Laboratory data

Q: What density has been measured for Gd2O3 (powder, printed as relative density, 288 K)?
A: 7.407 g/cm³.

Task: give the experimental result for Ce (β, hexagonal, 298 K).
Answer: density 6.749 g/cm³

Q: What density has been measured for PbMoO4 (293 K)?
A: 6.92 g/cm³.

Q: What density has been measured for CuI (F-43m, marshite)?
A: 5.67 g/cm³.